Experiment gives NbSi2 (298 K) a linear thermal expansion coefficient of 8.4 10⁻⁶/K. Experiment gives PbS (Fm-3m, galena, 373 K) a linear thermal expansion coefficient of 20 10⁻⁶/K. Experiment gives Th (Fm-3m, fcc, 298 K) a linear thermal expansion coefficient of 12 10⁻⁶/K. Experiment gives Mg (273 to 673 K) a linear thermal expansion coefficient of 30 10⁻⁶/K. Experiment gives SiO2 (amorphous, fused silica, mean over unstated temperature range) a linear thermal expansion coefficient of 0.55 10⁻⁶/K. Experiment gives Si (850 K) a linear thermal expansion coefficient of 4.2 10⁻⁶/K. Experiments find that CaO (cubic, 293 to 1073 K) has a linear thermal expansion coefficient of 13 10⁻⁶/K. Experiments find that Fe (Im-3m, ferrite, mean coefficient) has a linear thermal expansion coefficient of 14 10⁻⁶/K. Experiment gives SiO2 (amorphous, fused quartz, 273 to 773 K) a linear thermal expansion coefficient of 0.61 10⁻⁶/K. Experiment gives CaCO3 (aragonite, along principal axis 3, 313 K) a linear thermal expansion coefficient of 10 10⁻⁶/K. Experiments find that SiO2 (amorphous, vitreous, 293 K) has a linear thermal expansion coefficient of 0.49 10⁻⁶/K. Experiment gives Ca12Mg6Fe2Al2Si24O72 (augite, natural mineral, in (010) plane, perpendicular to principal axis III, along principal axis I, 298 K) a linear thermal expansion coefficient of 7.5 10⁻⁶/K. Experiments find that Be (P63/mmc, hcp, average over directions) has a linear thermal expansion coefficient of 12 10⁻⁶/K. Experiments find that Al2O3 (sapphire, substrate) has a linear thermal expansion coefficient of 7 10⁻⁶/K. Experiments find that Mn (P4132, β, 273 to 293 K) has a linear thermal expansion coefficient of 25 10⁻⁶/K. Experiments find that In3Y (400 K) has a linear thermal expansion coefficient of 19 10⁻⁶/K.